Values from experiment

W (primary tightly bound phase, from residence times, for Cd) was studied experimentally, and its heat of adsorption equals 41 kcal/mol. Pd ((111) face, fcc, for CO) was studied experimentally, and its heat of adsorption equals 34 kcal/mol. As measured, W (chemisorption, for N2) is found to have a heat of adsorption of 85 kcal/mol. As measured, CoO (outgassed surface, for O2) is found to have a heat of adsorption of 59 kcal/mol. Ni ((100) face, constant with coverage during c(2x2) CO ordering, for CO) was studied experimentally, and its heat of adsorption equals 30 kcal/mol. C (powder, graphite, graphitized carbon black (Sterling MT), low coverage, for toluene, 435 K) was studied experimentally, and its heat of adsorption equals 12 kcal/mol. As measured, Ni (for CO) is found to have a heat of adsorption of 35 kcal/mol. Fe (film, initial heat, evaporated film, for CO) was studied experimentally, and its heat of adsorption equals 32 kcal/mol. As measured, Ag ((111) face, binding energy of adsorbate to surface, for O) is found to have a heat of adsorption of 80 kcal/mol. As measured, Ni (film, less sintered evaporated film, initial heat, for O2, 298 K) is found to have a heat of adsorption of 150 kcal/mol. As measured, Cr (film, initial heat, evaporated film, for H2) is found to have a heat of adsorption of 45 kcal/mol. As measured, W ((211) face, desorption activation energy, most tightly bound state, for H2) is found to have a heat of adsorption of 38 kcal/mol.